[experimental] Sr4PtO6 (R-3c, K4CdCl6 type): unit cell = a = 9.74 Å, c = 11.9 Å
[experimental] FeSe0.5Te0.5 (P4/nmm, powder, refined with 3% excess Fe, 8 K): unit cell = a = 3.792 Å, c = 5.939 Å
[experimental] U2Si3 (η, hexagonal): unit cell = a = 3.85 Å, c = 4.06 Å
[experimental] NdSF (P4/nmm, powder, PbFCl type): unit cell = c = 6.91 Å
[experimental] WS2 (tungstenite, molybdenite type): unit cell = a = 3.154 Å, c = 12.362 Å
[experimental] Gd0.24Y0.76Ca4O(BO3)3: unit cell = a = 8.067 Å, b = 15.991 Å, c = 3.531 Å
[experimental] Ag2MnGeTe4 (polycrystal, orthorhombic, ordered zinc-blende form): unit cell = a = 12.307 Å, b = 4.107 Å, c = 5.752 Å
[experimental] Nb3Ga (Pm-3n, A15): unit cell = a = 5.17 Å
[experimental] Mn3(AsO3)2 (armangite): unit cell = a = 13.47 Å, c = 8.74 Å
[experimental] PuF3 (P-3c1, powder, LaF3 type, along c): unit cell = c = 7.24 Å
[experimental] Nb3Si (P42/n, Ti3P type): unit cell = a = 10.23 Å, c = 5.19 Å
[experimental] CaSO4(H2O)0.5 (P3121, bassanite, trigonal P3_121): unit cell = a = 6.977 Å, c = 12.617 Å
[experimental] Cu4V2.15O9.38: unit cell = a = 15.021 Å, b = 8.564 Å, c = 6.055 Å
[experimental] K(UO2)(NbO4): unit cell = a = 7.579 Å, b = 11.321 Å, c = 15.259 Å
[experimental] Bi2.2Sr2Ca0.8Cu2O8 (orthorhombic subcell): unit cell = a = 5.414 Å, b = 5.418 Å, c = 30.89 Å
[experimental] NaCaB5O6(OH)6(H2O)5 (ulexite): unit cell = a = 8.816 Å, b = 12.87 Å, c = 6.678 Å
[experimental] Ag0.82Al0.18 (Fm-3m, fcc (cF4)): unit cell = a = 4.064 Å
[experimental] Sr3MnSn2S8 (cubic): unit cell = a = 14.229 Å
[experimental] Pb3Cl2(SeO3)2 (wangkuirenite, monoclinic): unit cell = a = 13.427 Å, b = 5.583 Å, c = 13.002 Å
[experimental] FeNb3S6 (edgarite): unit cell = a = 5.771 Å, c = 12.19 Å
[experimental] Li1.25Fe0.25Mn1.5O4 (spinel): unit cell = a = 8.2 Å
[experimental] K2SrCo(NO2)6 (J2_1 or related structure): unit cell = a = 10.23 Å
[experimental] Ce3Ni0.5SnS7 (hexagonal): unit cell = a = 10.136 Å, c = 6.039 Å
[experimental] BaCu3(VO4)2(OH)2 (vesignieite, monoclinic cell): unit cell = a = 7.134 Å, b = 5.91 Å, c = 5.122 Å
[experimental] Cu2HgI4 (F-43m, α, zincblende type (B3)): unit cell = a = 6.115 Å
[experimental] WS2 (P63/mmc, 2H): unit cell = a = 3.153 Å, c = 12.323 Å
[experimental] SmBa2Cu3O7 (film, oxygen content 7-delta): unit cell = a = 3.846 Å, b = 3.903 Å, c = 11.727 Å
[experimental] Tl2Ba2CuO6: unit cell = a = 3.85 Å, c = 23.2 Å
[experimental] Sc7Cl12N (R-3): unit cell = a = 12.99 Å, c = 8.835 Å
[experimental] Sr(In0.5Os0.5)O3 ((NH4)3FeF6 type): unit cell = a = 8.06 Å
[experimental] Rb2CdGe3S8 (orthorhombic): unit cell = a = 7.346 Å, b = 12.223 Å, c = 16.916 Å
[experimental] NbOCl2 (monoclinic): unit cell = a = 12.79 Å, b = 3.93 Å, c = 6.7 Å